{"formula": "Zr (P63/mmc, α, dilute, for H, 583 to 973 K)", "source": "experimental", "diffusion prefactor D0 [cm²/s]": 0.0032}
{"formula": "Fe0.9V0.1 (Im-3m, alpha, chemical interdiffusion, for V, 1223 to 1523 K)", "source": "experimental", "diffusion prefactor D0 [cm²/s]": 1.1}
{"formula": "Pr (for Au, 1070 to 1180 K)", "source": "experimental", "diffusion prefactor D0 [cm²/s]": 0.033}
{"formula": "Cr (Im-3m, bcc, for Cr, 1073 to 2090 K)", "source": "experimental", "diffusion prefactor D0 [cm²/s]": 1280}
{"formula": "Au0.495Cd0.505 (Pm-3m, B2, for Au, 623 to 873 K)", "source": "experimental", "diffusion prefactor D0 [cm²/s]": 0.12}
{"formula": "KBr (for Tl, 410 to 480 K)", "source": "experimental", "diffusion prefactor D0 [cm²/s]": 0.091}
{"formula": "NiSb (polycrystal, γ, for Ni, 860 to 1373 K)", "source": "experimental", "diffusion prefactor D0 [cm²/s]": 0.019}
{"formula": "PbSe (in vacuum, for Se, 923 to 1073 K)", "source": "experimental", "diffusion prefactor D0 [cm²/s]": 2.1e-05}
{"formula": "Co0.211Ni0.789 (polycrystal, contains 0.1-0.2% Mg, for Ni, 1433 to 1683 K)", "source": "experimental", "diffusion prefactor D0 [cm²/s]": 0.45}
{"formula": "InAs (F-43m, zinc blende, for Zn, 873 to 1173 K)", "source": "experimental", "diffusion prefactor D0 [cm²/s]": 0.0031}
{"formula": "Ni (chemical diffusion, 0-0.9 at% Ti, for Ti, 1373 to 1573 K)", "source": "experimental", "diffusion prefactor D0 [cm²/s]": 0.86}
{"formula": "Al0.999Mg0.001 (chemical interdiffusion, for Mg, 668 to 808 K)", "source": "experimental", "diffusion prefactor D0 [cm²/s]": 0.083}
{"formula": "Pd (Einstein coefficient in beta hydride phase, extrapolated to zero hydrogen content and pressure, for H, 208 to 338 K)", "source": "experimental", "diffusion prefactor D0 [cm²/s]": 0.011}
{"formula": "GaAs (self-diffusion, arsenic pressure dependent, for As)", "source": "experimental", "diffusion prefactor D0 [cm²/s]": 0.00055}
{"formula": "Si (singly negative defect contribution to intrinsic diffusivity, for As)", "source": "experimental", "diffusion prefactor D0 [cm²/s]": 23}
{"formula": "Mo (polycrystal, for Re, 1973 to 2373 K)", "source": "experimental", "diffusion prefactor D0 [cm²/s]": 0.097}
{"formula": "Nb0.9Ta0.1 (chemical interdiffusion, for Nb, 2273 to 2653 K)", "source": "experimental", "diffusion prefactor D0 [cm²/s]": 0.011}
{"formula": "Nb (for C, 1473 to 2273 K)", "source": "experimental", "diffusion prefactor D0 [cm²/s]": 0.033}
{"formula": "Ti (polycrystal, beta, low-energy term of two-exponential fit, for Sn, 1223 to 1873 K)", "source": "experimental", "diffusion prefactor D0 [cm²/s]": 0.00038}
{"formula": "SiO2 (amorphous, for B)", "source": "experimental", "diffusion prefactor D0 [cm²/s]": 0.052}
{"formula": "Si (intrinsic doping, inert ambient, for B, 1373 to 1523 K)", "source": "experimental", "diffusion prefactor D0 [cm²/s]": 2.5}
{"formula": "Al (Fm-3m, fcc, for Al)", "source": "experimental", "diffusion prefactor D0 [cm²/s]": 1.7}
{"formula": "Ni (interdiffusion, 0-0.7 at.% Al, for Al, 1373 to 1553 K)", "source": "experimental", "diffusion prefactor D0 [cm²/s]": 1.9}
{"formula": "Fe (Fm-3m, γ (fcc), limit of zero Mn content, for Mn)", "source": "experimental", "diffusion prefactor D0 [cm²/s]": 0.48}
{"formula": "Ti0.7U0.3 (γ, chemical interdiffusion, for Ti-U, 1223 to 1348 K)", "source": "experimental", "diffusion prefactor D0 [cm²/s]": 0.0026}
{"formula": "Fe (Fm-3m, γ, for O)", "source": "experimental", "diffusion prefactor D0 [cm²/s]": 5.8}
{"formula": "Y2O3 (for O, 1333 to 1513 K)", "source": "experimental", "diffusion prefactor D0 [cm²/s]": 6.06e-06}
{"formula": "Mg2SiO4 (Pnma, forsterite, for Si)", "source": "experimental", "diffusion prefactor D0 [cm²/s]": 1.5e-06}
{"formula": "Pt (for H, 573 to 973 K)", "source": "experimental", "diffusion prefactor D0 [cm²/s]": 0.006}
{"formula": "Si (for Ge, 1153 to 1543 K)", "source": "experimental", "diffusion prefactor D0 [cm²/s]": 923}
{"formula": "Te (for Te, in the basal plane)", "source": "experimental", "diffusion prefactor D0 [cm²/s]": 39000}
{"formula": "InSb (for Zn, 641 to 723 K)", "source": "experimental", "diffusion prefactor D0 [cm²/s]": 5.5}